Measurements on Al2O3 yield a formation enthalpy of -393 kcal/mol.
Measurements on Na2Sn (298 K) yield a formation enthalpy of -14.4 kcal/mol.
By experiment, one obtains for AgO (298 K) a formation enthalpy of -2.769 kcal/mol.
By experiment, one obtains for RbCl (298 K) a formation enthalpy of -104.9 kcal/mol.
By experiment, one obtains for ErCl3 (γ, 298 K) a formation enthalpy of -231.8 kcal/mol.
Measurements on CuCNO (fulminate) yield a formation enthalpy of 26.3 kcal/mol.
Measurements on Ag2SeO3 (298 K) yield a formation enthalpy of -87.3 kcal/mol.
By experiment, one obtains for SiO2 (γ-tridymite, low-temperature form, below 390 K, 298 K) a formation enthalpy of -216.43 kcal/mol.
Measurements on Ca2Al2O5(H2O)8 (298 K) yield a formation enthalpy of -1299.2 kcal/mol.
Measurements on MoO2 yield a formation enthalpy of -131 kcal/mol.
Measurements on FeWO4 (ferberite) yield a formation enthalpy of -274.1 kcal/mol.
By experiment, one obtains for CrSi2 (P6222, C40) a formation enthalpy of -24 kcal/mol.
By experiment, one obtains for CeB6 (298 K) a formation enthalpy of -81 kcal/mol.
Measurements on NH4F (solid, 298 K) yield a formation enthalpy of -111.6 kcal/mol.
Measurements on ThB6 (Pm-3m, cubic, D2_1 type, 298 K) yield a formation enthalpy of -66 kcal/mol.
Measurements on Mo2N (cubic B1, 298 K) yield a formation enthalpy of -19.5 kcal/mol.
By experiment, one obtains for V3O5 (298 K) a formation enthalpy of -462 kcal/mol.
Measurements on Ag2S (298 K) yield a formation enthalpy of -7.6 kcal/mol.
Measurements on BaF2 (Fm-3m, fluorite type, 298 K) yield a formation enthalpy of -287 kcal/mol.
Measurements on Mg3Si2O5(OH)4 (298 K) yield a formation enthalpy of -1043.3 kcal/mol.
Measurements on NaIO2F2 (298 K) yield a formation enthalpy of -202.5 kcal/mol.
By experiment, one obtains for AgBr (298 K) a formation enthalpy of -23.9 kcal/mol.
Measurements on Co(NH3)5(H2O)(NO3)3 (derived from solubility versus temperature) yield a formation enthalpy of -353.7 kcal/mol.
By experiment, one obtains for UO2 (Fm-3m, fluorite, 298 K) a formation enthalpy of -259.2 kcal/mol.